According to lab measurements, Cu (best fit of Debye curve to heat capacity over the range, calorimetric, 14 to 773 K) has a Debye temperature of 315 K. According to lab measurements, AgCl (for T near half the Debye temperature, calorimetric) has a Debye temperature of 180 K.